Reported measurements

Mg1.74Fe0.26SiO4 (wadsleyite (β), adiabatic) | measured | pressure derivative of the bulk modulus 4.11
RbCl (6-coordinate) | measured | pressure derivative of the bulk modulus 5.4
AlN (Fm-3m, rocksalt) | measured | pressure derivative of the bulk modulus 4.8